Reported measurements

In the laboratory, Cd (hexagonal, 298 K) shows an elastic constant C23 of 41 GPa.

According to lab measurements, LiGaO2 (orthorhombic, point group mm2) has an elastic constant C23 of 31 GPa.

In the laboratory, BaSO4 (barite, 298 K) shows an elastic constant C23 of 36 GPa.

In the laboratory, Mg2SiO4 (forsterite (olivine), 298 K) shows an elastic constant C23 of 73 GPa.

In the laboratory, (NH4)2BeF4 (230 K) shows an elastic constant C23 of 12 GPa.

In the laboratory, Al2SiO5 (andalusite, 298 K) shows an elastic constant C23 of 81 GPa.

According to lab measurements, Mg1.826Fe0.162SiO4 (olivine) has an elastic constant C23 of 69 GPa.

According to lab measurements, Fe2SiO4 (fayalite (olivine), 298 K) has an elastic constant C23 of 92 GPa.

In the laboratory, (NH4)2SO4 (293 K) shows an elastic constant C23 of 15 GPa.

According to lab measurements, Mg0.845Fe0.152SiO3 (orthorhombic pyroxene, 298 K) has an elastic constant C23 of 50 GPa.

According to lab measurements, Ni2SiO4 (olivine, 298 K) has an elastic constant C23 of 113 GPa.

In the laboratory, Al2SiO4F2 (topaz) shows an elastic constant C23 of 88 GPa.